Experiment gives Cu (annealed, 373 K) a Young's modulus of 125 GPa.
Experiment gives SiC (ceramic, commercial armour ceramic, density 3.13 g/cm3) a Young's modulus of 410 GPa.
Experiments find that SiO2 (amorphous, silica glass, transparent silica glass) has a Young's modulus of 72.5 GPa.
Experiments find that C (amorphous, film, diamondlike carbon) has a Young's modulus of 400 GPa.